Measured properties

formula	extinction coefficient (experimental)
SiC (at 193 nm, 298 K)	1.4
Cr (at 579 nm)	4.8
Al2O3 (at 74 nm)	0.86
Sb (at 633 nm)	4
Ag (at 653 nm)	4.2
Ag (at 633 nm)	4
Tl (film, at 580 nm)	2.6
ZnTe (film, at 515 nm)	0.0067
Sn (film, at 10000 nm, 78 K)	56
Si (at 355 nm)	3
PbS (at 193 nm, 298 K)	1.5
Cu (at 365 nm, bulk)	2.1
Au (at 550 nm, bulk metal)	2.4
Ni (at 200 nm, 298 K)	1.7
LiNbO3 (at 50000 nm, in the basal plane)	1.6
Si (at 590.4 nm)	0.03
Al (film, at 900 nm, 298 K)	7.7
Ag (at 550 nm, bulk metal)	3.3